Experiments find that BaBr2(H2O)2 (293 K) has a density of 3.7 g/cm³.